Experimental results

formula	linear thermal expansion coefficient (measured) [10⁻⁶/K]
Al2O3 (ceramic, 99.5% alumina, sintered, not fully dense, 298 to 1273 K)	8.1
Al (298 K)	25
InSb (F-43m, zincblende, 190 K)	4.5
CuI (100 K)	14
SrTi4(PO4)6 (NZP type, along a, 298 to 1273 K)	14
Cu1.8Zn0.2V2O7 (β, monoclinic, one third of unit-cell volume expansion, 200 to 700 K)	-5
LaCr0.9Mg0.1O3 (perovskite, in wet H2, oxygen content 3-delta, 320 to 1270 K)	8.4
U (γ, 1043 to 1402 K)	18
AgCl	33
OsO2 (P42/mnm, rutile, along c, 298 K)	0
Ir0.750Os0.127Pt0.123 (polycrystal, composition converted from wt%, 498 K)	7
SiC (α)	3.4
CaZr4(PO4)6 (ceramic, NZP type, bulk average over axes, 298 to 1023 K)	-0.44
SiO2 (quartz, 293 K)	13
Lu2W3O12 (Pbcn, orthorhombic, average linear, 400 to 923 K)	-6.8
NaAl11O17 (β-alumina, along c, 293 to 1178 K)	8.3
Y2SiO5 (C2/c, ceramic, X2, 500 to 1573 K)	8.4
Si	2.6
SiO2 (quartz, along a)	14
SiO2 (amorphous, labelled quartz, density and index of fused silica)	0.4
Gd (average over axes, 293 K)	-2
GaSb (F-43m, zincblende)	6.7
Gd3Sc2Ga3O12 (Ia-3d, garnet, Cr,Nd-doped)	7.4
Si (750 K)	4.1